Measured properties

Task: give the experimental result for RbCl (cubic, 300 K).
Answer: elastic constant C44 4.68 GPa